Reported measurements

La1.85Sr0.15CuO4 (along b, 293 K) by measurement -> linear thermal expansion coefficient 11 10⁻⁶/K
Be (grade I-70A, 298 K) by measurement -> linear thermal expansion coefficient 11 10⁻⁶/K
Ta4AlC3 (polycrystal, 413 MAX phase) by measurement -> linear thermal expansion coefficient 8.2 10⁻⁶/K
BeO (ceramic, mean coefficient up to this temperature, 873 K) by measurement -> linear thermal expansion coefficient 7.7 10⁻⁶/K
ZrO2 (monoclinic, along a, 298 to 1373 K) by measurement -> linear thermal expansion coefficient 8 10⁻⁶/K
MgTiO3 (R-3, geikielite, 25 C value of fit over 23-1212 C, along c, 298 K) by measurement -> linear thermal expansion coefficient 12 10⁻⁶/K
Ta (bcc) by measurement -> linear thermal expansion coefficient 5.9 10⁻⁶/K
Se (300 K) by measurement -> linear thermal expansion coefficient 35 10⁻⁶/K
Hf (273 to 373 K) by measurement -> linear thermal expansion coefficient 6 10⁻⁶/K
Bi (in the basal plane) by measurement -> linear thermal expansion coefficient 11 10⁻⁶/K
Al2SiO5 (kyanite, along c, 298 to 1073 K) by measurement -> linear thermal expansion coefficient 11 10⁻⁶/K
CaSO4(H2O)2 (gypsum, along b, 298 to 373 K) by measurement -> linear thermal expansion coefficient 42 10⁻⁶/K
AlN (P63mc, wurtzite) by measurement -> linear thermal expansion coefficient 5.3 10⁻⁶/K
Pd (fcc, room temperature or 0-100 C mean) by measurement -> linear thermal expansion coefficient 11 10⁻⁶/K
Ag (polycrystal, annealed) by measurement -> linear thermal expansion coefficient 19 10⁻⁶/K
SiO2 (amorphous, approximate mean value) by measurement -> linear thermal expansion coefficient 0.5 10⁻⁶/K